| compound | bond length [Å], measured |
|---|---|
| CaSO4 (Cmcm, anhydrite, mean of eight, for Ca-O) | 2.471 |
| CsH3(SeO4)2 (mean, Se-OH bond, O is hydrogen donor, for Se-O) | 1.695 |
| CdSe (for Cd-Se) | 2.62 |
| CaFe12(OH)12(H2O)4(PO4)8 (C2/c, dufrenite, shortest, Fe(3)-O(10) and Fe(4)-O(1), for Fe-O) | 1.93 |
| LiVS2 (for Li-S) | 2.54 |
| TcCl4 (ZrCl4 type, shortest of the inequivalent bonds, for Tc-Cl) | 2.242 |
| CsHSO4 (mean S-O to non-hydroxyl oxygen, for S-O) | 1.445 |
| Ba8Pt4Tm3O17.5 (Pm-3m, shortest Ba-O, for Ba-O) | 2.85 |
| Li2(HSO4)2(H2SO4) (mean, unprotonated O, H2SO4 tetrahedra, for S-O) | 1.42 |
| Pu5Os3 (I4/mcm, W5Si3 type, for Pu-Pu) | 2.83 |
| Li0.27Ni0.73O (mean for Ni(2) octahedron, for Ni-O) | 2.07 |
| W1.17N (R-3m, film, δ_R^VI, for W-N) | 2.12 |
| H2O (ice V, average hydrogen-bond length, for O-O, 110 K) | 2.8 |
| CaTe (Fm-3m, NaCl type (B1), for Ca-Te) | 3.174 |
| HgI2 (fourfold-coordinated form, for Hg-I) | 2.78 |
| (NH4)2SbBr6 (K2PtCl6 superstructure, Sb(III) octahedron, for Sb-Br) | 2.795 |
| Ca1.11Mn0.89(CO3)2 (R-3, kutnahorite, B site, occupancy Ca0.27Mn0.73, for Mn-O) | 2.217 |
| AgF (6-coordinated, for Ag-F) | 2.46 |
| PtP2 (Pa-3, pyrite type, for Pt-P) | 2.38 |
| Na3AlBeSi2O8 (P21212, for Si-O) | 1.66 |
| Hg4Cl2O2 (monoclinic, Hg(3)-Hg(3), for Hg-Hg) | 2.66 |
| RhSi (P213, FeSi type, for Rh-Rh) | 2.87 |
| Y3Al5O12 (Ia-3d, garnet, shorter four of eight Y-O bonds, for Y-O) | 2.317 |
| U2RuSi3 (P6/mmm, hP12-U2RuSi3 type, average structure, puckering of Si rings ignored, for Ru-Si) | 2.3612 |
| CuF2 (distorted rutile, four short bonds of distorted octahedron, for Cu-F) | 1.93 |
| K0.6CoO2 (P63/mmc, P2, for Co-O) | 1.902 |
| CsNiF3 (normal-pressure form, M-F within face-sharing octahedra, for Ni-F) | 2.013 |
| Al4K12As8 (P-1, in infinite chains, for Al-As) | 2.53 |
| MgNd2TiO6 (P21/c, powder, monoclinic perovskite, shortest of three distances, for Ti-O) | 1.939 |
| CdSe (P63mc, wurtzite, average over the four bonds, for Cd-Se) | 2.63 |
| Pr (hexagonal, for Pr-Pr) | 3.63 |
| KCl (rock-salt, for K-Cl) | 3.14 |